Hg (rhombohedral, 227 K) by measurement -> density 14.26 g/cm³
TiO2 (theoretical density) by measurement -> density 4.26 g/cm³
PbS (galena, printed as specific gravity) by measurement -> density 7.6 g/cm³
Mg1.86Fe0.14SiO4 (olivine, 298 K) by measurement -> density 3.311 g/cm³
NaAl11O17 (P63/mmc, β-Al2O3, 298 K) by measurement -> density 3.26 g/cm³
BaHBr (P4/nmm, PbFCl type) by measurement -> density 4.69 g/cm³
Bi4Ge3O12 (I-43d, eulytine) by measurement -> density 7.13 g/cm³
Bi7Te3 (hedleyite) by measurement -> density 8.91 g/cm³
Mg2CO3(OH)2(H2O)3 (artinite) by measurement -> density 2.039 g/cm³
PbBiSe2 (tetragonal, calculated from X-ray cell) by measurement -> density 8.9 g/cm³
SrSO4 (celestite) by measurement -> density 3.971 g/cm³
Mg(UO2)2Si2O7(H2O)6 (sklodowskite) by measurement -> density 3.54 g/cm³
SnO (tetragonal, 273 K) by measurement -> density 6.446 g/cm³
BeO (bromellite) by measurement -> density 3 g/cm³
Tb (P63/mmc, hcp, 293 K) by measurement -> density 8.25 g/cm³
FeSi by measurement -> density 6.16 g/cm³
HgSO4 (298 K) by measurement -> density 6.47 g/cm³
U(SO4)2(H2O)4 (Pnma) by measurement -> density 3.6 g/cm³
Ti4C2S2 (Ti4C2S2 type, hexagonal, theoretical density from lattice constants, 298 K) by measurement -> density 4.644 g/cm³
H2O (ice, approximate, rounded value) by measurement -> density 0.917 g/cm³
Ca3Fe2(OH)12 (cubic, hydrogarnet type, purity of preparation doubted, possible silica) by measurement -> density 2.77 g/cm³
Al2(SO4)3(H2O)18 (alunogen, natural mineral, water content may be below 18) by measurement -> density 1.77 g/cm³
Li3Sb (P63/mmc, α, Na3As type) by measurement -> density 2.98 g/cm³
Zn2SiO4 (R-3, willemite (phenacite type), 298 K) by measurement -> density 4.251 g/cm³
Nd4.667S(SiO4)3 (hexagonal, calculated from X-ray cell) by measurement -> density 5.69 g/cm³
Pu2C3 (I-43d, Pu2C3 type) by measurement -> density 12.7 g/cm³
MgSiO3 (protoenstatite, 293 K) by measurement -> density 3.1 g/cm³
Pr (P63/mmc, dhcp, 298 K) by measurement -> density 6.782 g/cm³
Ni(NO3)2(H2O)6 (298 K) by measurement -> density 2.002 g/cm³
FePO4(H2O)2 (strengite) by measurement -> density 2.87 g/cm³
Mg2SiO4 (forsterite, 473 K) by measurement -> density 3.2078 g/cm³
La4Ge3S12 (rhombohedral, hexagonal axes, calculated from X-ray cell) by measurement -> density 4.36 g/cm³